Na8Al6Si6O24SO4 (at 589 nm, noselite) | experimental | refractive index 1.49
Ca5(PO4)3F (at 502 nm, fluorapatite, natural crystal, along c) | experimental | refractive index 1.6413
Cr (at 632.8 nm) | experimental | refractive index 3.58
Li(N2H5)BeF4 (at 1064 nm, middle principal value) | experimental | refractive index 1.3983
CsI (at 5000 nm) | experimental | refractive index 1.72
Ca2Mg5Si8O22(OH)2 (C2/m, at 589 nm, tremolite, middle principal value) | experimental | refractive index 1.622
Ge (at 8000 nm) | experimental | refractive index 4.0067
Ca2Si4Al3GaO16 (at 589 nm, greatest principal value) | experimental | refractive index 1.596
ZrSiO4 (at 589 nm, zircon, average over directions, variable) | experimental | refractive index 1.95
KThF5 (at 589 nm, least principal value) | experimental | refractive index 1.47
BaSi2Al2O8 (at 589 nm, celsian, least principal value) | experimental | refractive index 1.587
Ca2(UO2)(CO3)3(H2O)11 (at 589 nm, liebigite, greatest principal value) | experimental | refractive index 1.537
GaAs (at 700 nm) | experimental | refractive index 3.672
Ba2NaNb5O15 (at 633 nm, along a) | experimental | refractive index 2.326
LiBr (at 589 nm, cubic) | experimental | refractive index 1.784
K3Li2Nb5O15 (at 633 nm, 4mm, along c) | experimental | refractive index 2.163
Ca5(PO4)3Cl (at 589 nm, along c) | experimental | refractive index 1.6675
TiO2 (Pbca, brookite) | experimental | refractive index 2.7
CaMgSiO4 (Pnma, at 589 nm, monticellite, greatest principal value) | experimental | refractive index 1.665
Al2O3 (film, at 600 nm, substrate at 40 or 300 C) | experimental | refractive index 1.62
KAlSi3O8 (C2/m, at 589 nm, high sanidine, greatest principal value) | experimental | refractive index 1.522
MnTiO3 (R-3, at 589 nm, pyrophanite, natural mineral, in the basal plane) | experimental | refractive index 2.481
Ca2(UO2)(CO3)3(H2O)11 (Pba2, at 589 nm, liebigite, middle principal value) | experimental | refractive index 1.502
KAlSi3O8 (at 589 nm, sanidine, middle principal value) | experimental | refractive index 1.526
Na6MgB24O40(H2O)22 (at 589 nm, rivadavite, middle principal value) | experimental | refractive index 1.481
H2O (at 656 nm, hexagonal ice, in the basal plane, 270 K) | experimental | refractive index 1.3071
Ge (at 514.5 nm) | experimental | refractive index 4.6
CaCO3 (R-3c, calcite, along c) | experimental | refractive index 1.4777
MgSeO4(H2O)6 (at 656 nm, middle principal value) | experimental | refractive index 1.4864
Th(NO3)4(H2O)5 (at 589 nm, least principal value) | experimental | refractive index 1.518
BaMn2FeO(Si2O7)(OH) (at 589 nm, orthoericssonite, natural, Sweden, greatest principal value) | experimental | refractive index 1.891
YAlO3 (at 370 nm, perovskite, Ce-doped) | experimental | refractive index 1.95